ZnS (298 K) by measurement -> transition pressure 15.5 GPa